Reported measurements

formula, source, formation enthalpy [kcal/mol]
(NH4)3Sc(SO4)3 (298 K), experimental, -869.6
RbI3 (298 K), experimental, -82.8
PrO1.72 (298 K), experimental, -224.6
SrTiO3 (298 K), experimental, -400.9
KF(H2O)2 (298 K), experimental, -278.11
"Fe0.95O (wustite, 298 K)", experimental, -63.2
CdS (291 K), experimental, -34.6
"P (red, relative to white phosphorus, 298 K)", experimental, -4.17
CrSi (298 K), experimental, -13.1
"SiO2 (α-cristobalite, 298 K)", experimental, -216.9
CuF2 (298 K), experimental, -126.9
Zn3As2 (298 K), experimental, -32